Laboratory data

composition & method & Debye temperature [K] \\
\hline
Au (fcc, at T near the Debye temperature, diffraction) & experiment & 155 \\
Gd (P63/mmc, α, c.p.h., 0 K) & experiment & 170 \\
YCo3B2 (calorimetric) & experiment & 573 \\
Sb (low-temperature limit, calorimetric) & experiment & 220 \\
Bi (calorimetric) & experiment & 117 \\
Pb & experiment & 102 \\
Rb (Debye fit near T/theta = 0.3, calorimetric) & experiment & 60 \\
Mg (P63/mmc, hcp) & experiment & 396 \\